| formula | unit cell, measured |
|---|---|
| CdF2 (Fm-3m, fluorite) | a = 5.39 Å |
| PuH2.70 (cubic, 300 K) | a = 5.34 Å |
| Sb2O3 (valentinite) | a = 4.93 Å, b = 12.48 Å, c = 5.43 Å |
| Fe3O4 (cubic) | a = 8.4 Å |
| Co2P2O7(H2O)2 | b = 13.997 Å, c = 6.334 Å |
| Er6Mn23 (Fm-3m, Th6Mn23 type) | a = 12.321 Å |
| GeAs (SiAs type) | a = 15.517 Å, b = 3.775 Å, c = 9.455 Å |
| YPO4 (I41/amd, xenotime) | a = 6.878 Å, c = 6.036 Å |
| Cd2(NH4)2P6O18(H2O)9 | a = 9.126 Å, b = 9.581 Å, c = 8.993 Å |
| KMnAs (P4/nmm, powder) | a = 4.391 Å, c = 7.791 Å |
| Sr(In0.5U0.5)O3 (perovskite, (NH4)3FeF6 type) | a = 8.33 Å |
| GaN (P63mc, film, 5e+17 carriers per cm³, wurtzite, Mg-doped p-type, strained layer on sapphire, along c, 298 K) | c = 5.193 Å |
| La2CuO4 (Ruddlesden-Popper type) | a = 5.365 Å, b = 5.409 Å, c = 13.17 Å |
| Sr1.273CoO3 (2H-BaNiO3-related composite structure) | a = 9.508 Å |
| Au0.50In0.40Sn0.10 | a = 3.6 Å, b = 10.5 Å, c = 4.28 Å |
| YFe2 (Fd-3m) | a = 7.372 Å |